Laboratory data

| compound | unit cell, measured |
|---|---|
| Co5BP3O14 (monoclinic) | a = 6.405 Å, b = 8.238 Å, c = 18.955 Å |
| TlClO4 (orthorhombic (H2 type)) | a = 7.5 Å, b = 9.42 Å, c = 5.88 Å |